Experimental results

- PbMg0.2333Nb0.4667Ti0.3O3 (commercial PMN-30PT, Cerac., [001]-oriented, along [001]): static permittivity (lab-measured) 5000
- K0.49Na0.49Li0.02NbO3 (at 1 kHz, pseudocubic direction, loss tangent 0.33, along [001], 298 K): static permittivity (lab-measured) 205
- Pb0.76Ca0.24TiO3 (ceramic, perovskite, constant stress (free), along polarisation direction): static permittivity (lab-measured) 220
- PbNb2O6 (ceramic, poled, parallel to poling axis, unclamped, typical value): static permittivity (lab-measured) 240
- Mg4Nb1.9375V0.0625O9 (ceramic, at microwave frequency, sintered at 1025 C): static permittivity (lab-measured) 11.6
- Ba2La4Ti5O18 (ceramic, microwave): static permittivity (lab-measured) 46
- SiO2 (component 22, at 94 GHz, in the basal plane, 298 K): static permittivity (lab-measured) 4.41
- CsBr (at 1.6 kHz, 298 K): static permittivity (lab-measured) 6.38